Researchers measured CeCu2Si2 (I4/mmm, ThCr2Si2 type, A-type, slight Si excess, incommensurate spin-density wave) and found that its magnetic order is antiferromagnetic.

Researchers measured CaFeAsF (powder, spin density wave) and found that its magnetic order is antiferromagnetic.

Researchers measured Sr8Mn2FeN8 (Sr8[MnN3]2[FeN2], isotypic with monoclinic Sr8[FeN3]2[FeN2]) and found that its magnetic order is antiferromagnetic.

When Nd6Mn23 is measured, the magnetic order is ferrimagnetic.

Researchers measured Cd0.2Co0.95Ti0.15Fe1.7O4 (Fd-3m, spinel) and found that its magnetic order is ferrimagnetic.

Researchers measured Mn3.9Au0.1N (film) and found that its magnetic order is ferrimagnetic.

Researchers measured Cu2FeGeS4 (I-42m, briartite (stannite type)) and found that its magnetic order is antiferromagnetic.

When La2CuO4 (stoichiometric, insulating) is measured, the magnetic order is antiferromagnetic.

When EuTe4 (film) is measured, the magnetic order is antiferromagnetic.

Researchers measured YBa2Cu3O6.15 (Cu spins, non-superconducting) and found that its magnetic order is antiferromagnetic.

When ErAl2 (Fd-3m, C15) is measured, the magnetic order is ferromagnetic.

Researchers measured La0.7Sr0.3MnO3 (film, epitaxial on SrTiO3, nearly isotropic lattice, metallic) and found that its magnetic order is ferromagnetic.

Researchers measured PrCo4BH and found that its magnetic order is ferromagnetic.

When NpCo2 (Fd-3m, cubic Laves phase (MgCu2 type)) is measured, the magnetic order is antiferromagnetic.

Researchers measured NdRhGe (Pnma, TiNiSi type, noncollinear) and found that its magnetic order is antiferromagnetic.

When PrFe4As12 (Im-3, filled skutterudite, complex ferromagnetic order) is measured, the magnetic order is ferromagnetic.

Researchers measured NaNiF3 (perovskite, G-type, canted at low temperature) and found that its magnetic order is antiferromagnetic.

Researchers measured LaMnO3 (Pnma, ferromagnetic basal planes coupled antiferromagnetically along c) and found that its magnetic order is antiferromagnetic.

When Ba2FeReO6 (ordered perovskite) is measured, the magnetic order is ferrimagnetic.

Researchers measured Bi0.5Ca0.25Ba0.25Fe0.5Mn0.25Ti0.25O3 (ceramic, double perovskite) and found that its magnetic order is ferrimagnetic.

When GdAs (type II, below 15 T) is measured, the magnetic order is antiferromagnetic.

Researchers measured CoCl2(H2O)6 (C2/m, monoclinic) and found that its magnetic order is antiferromagnetic.

Researchers measured FePt (ordered structure) and found that its magnetic order is ferromagnetic.

When CrI2 is measured, the magnetic order is antiferromagnetic.

When MnO (Fm-3m) is measured, the magnetic order is antiferromagnetic.

Researchers measured HoAl (non-collinear structure) and found that its magnetic order is ferromagnetic.

When FeF3 (canted, weak ferromagnetic component) is measured, the magnetic order is antiferromagnetic.

Researchers measured Ca0.83CuO2 (long-range 3D order below about 10 K) and found that its magnetic order is antiferromagnetic.

When BiFe0.5Cr0.5O3 (perovskite, disordered B site) is measured, the magnetic order is antiferromagnetic.

Researchers measured NiCo2O4 (Fd-3m, spinel) and found that its magnetic order is ferrimagnetic.

When NdCo12B6 is measured, the magnetic order is ferromagnetic.

Researchers measured Ni0.779Mn0.221 (polycrystal, disordered, quenched from 1000 C) and found that its magnetic order is ferromagnetic.